- Al2O3 (ruby, Cr-doped laser crystal): thermal conductivity (measured) 0.42 W/(cm K)
- K (298 K): thermal conductivity (measured) 0.9 W/(cm K)
- Mo (purity at least 99.9%, 1 K): thermal conductivity (measured) 0.146 W/(cm K)
- Ti (at least 99.9% pure, 800 K): thermal conductivity (measured) 0.197 W/(cm K)
- CrSi2 (1000 K): thermal conductivity (measured) 0.042 W/(cm K)
- Mg2Si (polycrystal, 86 nm grain size, 303 K): thermal conductivity (measured) 0.039 W/(cm K)
- BeO (polycrystal, recommended values, 99.5% pure, 98% dense, 1000 K): thermal conductivity (measured) 0.47 W/(cm K)
- Cr (500 K): thermal conductivity (measured) 0.848 W/(cm K)